Values from experiment

In the laboratory, SiO2 (C2/c, coesite, to stishovite) shows a transition pressure of 93.1 kbar.
In the laboratory, KCl (Fm-3m, rock salt, to CsCl structure, 293 K) shows a transition pressure of 20 kbar.